## Li2B4O7 (I41cd, tetragonal)
Lab-measured results
unit cell: a = 9.477 Å, c = 10.286 Å

## HfO2 (monoclinic)
Lab-measured results
unit cell: c = 5.28 Å

## Ca5H2(AsO4)4(H2O)5 (vladimirite (triclinic))
Lab-measured results
unit cell: a = 8.286 Å, b = 6.673 Å, c = 9.743 Å

## HgBa2CuO4 (P4/mmm, tetragonal, oxygen-rich, O4+delta)
Lab-measured results
unit cell: a = 3.875 Å, c = 9.513 Å

## CdNa4(P3O9)2
Lab-measured results
unit cell: a = 13.05 Å, b = 7.952 Å, c = 14.19 Å

## Ba(Ba0.5Ta0.5)O2.75 (perovskite, (NH4)3FeF6 type)
Lab-measured results
unit cell: a = 8.69 Å

## Ba6Y2Al4O15 (monoclinic)
Lab-measured results
unit cell: a = 18.34 Å

## TmFe2B2 (I4/mmm, ThCr2Si2 type, 298 K)
Lab-measured results
unit cell: a = 3.507 Å, c = 9.342 Å

## NH4NO3 (Pm-3m, NH4NO3 (1), cubic)
Lab-measured results
unit cell: a = 4.4 Å

## CaRbFe4As4 (P4/mmm, 1144)
Lab-measured results
unit cell: a = 3.876 Å, c = 13.104 Å

## GdTiO3 (orthorhombic perovskite)
Lab-measured results
unit cell: a = 5.407 Å, b = 5.667 Å, c = 7.692 Å

## Cu2Se (P42/n, bellidoite)
Lab-measured results
unit cell: a = 11.52 Å, c = 11.74 Å

## Na0.6667Mg0.2222Fe0.2222Mn0.5556O2 (P63/mmc, powder, P2)
Lab-measured results
unit cell: a = 2.911 Å, c = 11.2 Å

## YBa1.8La0.2Cu3O7.10 (orthorhombic 1-2-3)
Lab-measured results
unit cell: a = 3.824 Å, b = 3.885 Å, c = 11.65 Å

## Cu3(IO3)6(H2O)2 (bellingerite)
Lab-measured results
unit cell: a = 7.23 Å, b = 7.84 Å, c = 7.94 Å

## K3Zn2F7 (I4/mmm, Sr3Ti2O7 type)
Lab-measured results
unit cell: a = 4.063 Å, c = 21.22 Å

## ZrO2 (tetragonal, fluorite-type (face-centred) cell, 298 K)
Lab-measured results
unit cell: a = 5.082 Å, c = 5.189 Å

## Cu8GeS6 (α, orthorhombic, smaller cell setting)
Lab-measured results
unit cell: a = 7.045 Å, b = 6.966 Å, c = 9.87 Å

## TiCoO3 (P4332, cubic defect spinel)
Lab-measured results
unit cell: a = 8.429 Å

## Mg (P63/mmc, hcp, average of several determinations, 298 K)
Lab-measured results
unit cell: a = 3.209 Å, c = 5.211 Å

## Al71.8Ni12.7Co15.5 (decagonal quasicrystal, type II superstructure, period along tenfold axis, rounded, along c)
Lab-measured results
unit cell: c = 8 Å

## CdPb2TeO6 (monoclinic)
Lab-measured results
unit cell: a = 10.072 Å, b = 5.72 Å, c = 10.158 Å

## NH4NO3 (I, 403 K)
Lab-measured results
unit cell: a = 4.36 Å

## CaAl(PO4)(OH)2(H2O) (foggite, orthorhombic)
Lab-measured results
unit cell: c = 5.197 Å